Laboratory data

Q: What density has been measured for AlN (hexagonal, theoretical (full) density)?
A: 3.26 g/cm³.

Q: What density has been measured for VN?
A: 5.97 g/cm³.